Reported measurements

As measured, CaMgSi2O6 (diopside) is found to have a unit cell of a = 9.76 Å, b = 8.93 Å, c = 5.26 Å.
As measured, FeSe2 (marcasite) is found to have a unit cell of a = 4.79 Å, c = 3.58 Å.
NiFe2O4 (Fd-3m, inverse spinel, 298 K) was studied experimentally, and its unit cell equals a = 8.34 Å.
As measured, Te (film, hexagonal, 60 nm film, no vibration) is found to have a unit cell of a = 4.46 Å, c = 5.91 Å.
Pb5Sb8S17 (plagionite) was studied experimentally, and its unit cell equals a = 13.47 Å.
Mn2Ga (I4/mmm, film, D0_22, on MgO (001), grown at 350 C) was studied experimentally, and its unit cell equals c = 7.16 Å.
NaEr(SO4)2 (monoclinic, unique axis c, gamma 96.71 deg) was studied experimentally, and its unit cell equals a = 4.67 Å, b = 9.57 Å, c = 6.86 Å.
As measured, VO2 (R, tetragonal rutile) is found to have a unit cell of a = 4.55 Å.
As measured, Li3ZrSe3 (cell with a doubled relative to the MX3 parent) is found to have a unit cell of a = 11.8 Å.
As measured, Cu6Fe2SnS8 (mawsonite, tetragonal) is found to have a unit cell of a = 7.6 Å.
As measured, Pb2CuCl2(OH)4 (P4mm, diaboleite) is found to have a unit cell of a = 5.84 Å, c = 5.47 Å.
As measured, FeSi (cubic) is found to have a unit cell of a = 4.48 Å.
As measured, Mg(BrO3)2(H2O)6 (cubic) is found to have a unit cell of a = 10.41 Å.
AlPO4(H2O)2 (metavariscite, P21/n setting) was studied experimentally, and its unit cell equals a = 5.18 Å, b = 9.51 Å, c = 8.45 Å.
La11Hg45 (γ-brass type, cubic) was studied experimentally, and its unit cell equals a = 22 Å.
V3P5SiO19 (P63) was studied experimentally, and its unit cell equals a = 14.47 Å, c = 7.46 Å.
Ba2ErSbO6 (Fm-3m, cubic double perovskite) was studied experimentally, and its unit cell equals a = 8.4 Å.
Sm2Ce0.67Ba1.33Cu3O9 (I4/mmm, nominal composition, oxygen-annealed) was studied experimentally, and its unit cell equals a = 3.85 Å, c = 28.56 Å.
Ca4Er6(SiO4)6(OH)2 (P63/m, apatite) was studied experimentally, and its unit cell equals a = 9.38 Å, c = 6.78 Å.
CuZn (Im-3m, β, A2, 1144 K) was studied experimentally, and its unit cell equals a = 2.99 Å.
As measured, Sn (I41/amd, powder, β (white tin), 321.31 K) is found to have a unit cell of a = 5.83 Å, c = 3.18 Å.
K2GeF6 (Fm-3m, cubic) was studied experimentally, and its unit cell equals a = 8.36 Å.
TlBa2CaCu2O7 was studied experimentally, and its unit cell equals a = 3.83 Å, c = 12.68 Å.
As measured, PbFe(AsO4)(OH) (gabrielsonite) is found to have a unit cell of a = 7.86 Å, b = 5.98 Å, c = 8.62 Å.
Ti0.258Fe0.242Al0.500 (298 K) was studied experimentally, and its unit cell equals a = 11.99 Å.
XeF6 (monoclinic, phase stable 18.6 to 49.47 C) was studied experimentally, and its unit cell equals a = 9.33 Å, c = 8.95 Å.
WS2 (R3m, 3R) was studied experimentally, and its unit cell equals a = 3.16 Å, c = 18.5 Å.
As measured, GdBa2Cu4O8 (124) is found to have a unit cell of a = 3.86 Å, b = 3.88 Å, c = 27.26 Å.
As measured, CrB2 (hexagonal) is found to have a unit cell of c = 3.07 Å.
TbNiAl (powder, 300 K) was studied experimentally, and its unit cell equals a = 7 Å, c = 3.88 Å.
Al2SiO5 (kyanite, 298 K) was studied experimentally, and its unit cell equals a = 7.13 Å.
As measured, Sr0.25Ba0.75Nb2O6 (tetragonal tungsten bronze, 298 K) is found to have a unit cell of a = 12.48 Å, c = 3.98 Å.